Researchers measured GdCo11FeB6 (R-3m) and found that its Curie temperature is 153 K. Researchers measured Lu2Fe14C and found that its Curie temperature is 493 K. Researchers measured Pd0.9865Mn0.0135 and found that its Curie temperature is 4.477 K. Researchers measured CrO2 (rutile type) and found that its Curie temperature is 386 K.